By experiment, one obtains for K3ReH6 (for Re-H) a bond length of 1.7 Å.